Reported measurements

In the laboratory, Ba0.85Ca0.15Zr0.1Ti0.9O3 (ceramic) shows a ferroelectric Curie temperature of 85 °C. According to lab measurements, BaTiO3 (cubic to tetragonal transition, approximate) has a ferroelectric Curie temperature of 120 °C. In the laboratory, BaTiO3 (perovskite, approximate, paraelectric-ferroelectric transition) shows a ferroelectric Curie temperature of 120 °C. In the laboratory, Pr2(MoO4)3 shows a ferroelectric Curie temperature of 235 °C. According to lab measurements, K3Li1.8Nb5.2O15.4 (tungsten bronze) has a ferroelectric Curie temperature of 534 °C. According to lab measurements, Ba2NaNb5O15 has a ferroelectric Curie temperature of 576 °C. According to lab measurements, LiTaO3 (approximate) has a ferroelectric Curie temperature of 700 °C. In the laboratory, NaVO3 shows a ferroelectric Curie temperature of 380 °C. In the laboratory, (Pb(Fe0.5Nb0.5)O3)0.93(PbTiO3)0.07 (perovskite, approximate value, at morphotropic phase boundary composition) shows a ferroelectric Curie temperature of 140 °C. In the laboratory, CaBi4Ti4O15 (ceramic) shows a ferroelectric Curie temperature of 785 °C. In the laboratory, Bi0.5Na0.5TiO3 (diffuse phase transition) shows a ferroelectric Curie temperature of 320 °C. In the laboratory, Sr0.105K0.425Bi0.455TiO3 (ceramic, perovskite) shows a ferroelectric Curie temperature of 250 °C. In the laboratory, NH4IO3 (Pna21, III, orthorhombic, III-II transition; reported values range from 82 to 95 C) shows a ferroelectric Curie temperature of 82 °C. In the laboratory, Eu2GeS4 (approximate) shows a ferroelectric Curie temperature of 62 °C. According to lab measurements, GeTe (approximate) has a ferroelectric Curie temperature of 352 °C. According to lab measurements, PbMg0.31Nb0.62Ti0.07O3 (film, relaxor, 0.93PMN-0.07PT) has a ferroelectric Curie temperature of 27 °C.